compound & method & refractive index \\
\hline
BP (F-43m, at 488 nm, zincblende, 298 K) & experiment & 3.3 \\
RbHSO4 (at 589 nm, orthorhombic, middle principal value) & experiment & 1.5 \\
BN (film, stoichiometric CVD film) & experiment & 1.7 \\
MgAl2O4 (Fd-3m, at 589 nm, spinel, approximate value) & experiment & 1.7 \\
As2S3 (amorphous, at 587.6 nm) & experiment & 2.6 \\
NdP5O14 (laser crystal emitting near 1051 nm, along b, 298 K) & experiment & 1.6 \\
NaF (average index, visible light) & experiment & 1.3 \\
Fe2AsO4SO4(OH)(H2O)5 (at 589 nm, sarmientite, middle principal value) & experiment & 1.6 \\
Mn7(AsO4)2(OH)8 (at 589 nm, allactite, middle principal value) & experiment & 1.8 \\
Co(NH3)6Co(CO3)3 (greatest principal value) & experiment & 1.7 \\
InSb (at 633 nm) & experiment & 4.2 \\
BN (at 589.3 nm, cubic) & experiment & 2.1 \\
Be3Al2Si6O18 (at 643 nm, beryl, colourless, along c, 293 K) & experiment & 1.6 \\
Bi (red light) & experiment & 2.1 \\
ZnS (polycrystal, at 587.6 nm, hot-pressed, Irtran 2) & experiment & 2.4 \\
KCl & experiment & 1.5 \\
Ca12Al14O33 (at 589 nm, cubic) & experiment & 1.6 \\
CaSO4 (at 589 nm, anhydrite, middle principal value) & experiment & 1.6 \\
Ag2SO4 (at 589 nm, greatest principal value, 298 K) & experiment & 1.8 \\
TiN (at 600 nm) & experiment & 1.1 \\
NH4H2PO4 (at 500 nm, 298 K) & experiment & 1.5 \\
MgCO3(H2O)5 (P21/c, at 589 nm, lansfordite, least principal value) & experiment & 1.5 \\
BaSO4 (Pnma, at 589 nm, baryte, natural, about 4% Sr and 2% Ca, least principal value) & experiment & 1.6 \\
GaAs (at 1040 nm) & experiment & 3.5 \\
Cr (at 11.3 nm) & experiment & 0.96 \\
V (at 632.8 nm) & experiment & 3.6 \\
CuGaSe2 (film, at 2480 nm, at 0.5 eV) & experiment & 2.5 \\
Ca(VO)(Si4O10)(H2O)4 (Cmc21, at 589 nm, pentagonite, greatest principal value) & experiment & 1.5 \\
Na2Ca(CO3)2 (at 589 nm, greatest principal value) & experiment & 1.5 \\
CuSeO3(H2O)2 (at 589 nm, orthorhombic, least principal value) & experiment & 1.7 \\
MgSO4(H2O) (C2/c, at 589 nm, kieserite, middle principal value) & experiment & 1.5 \\
Ge (diamond, 298 K) & experiment & 4.1 \\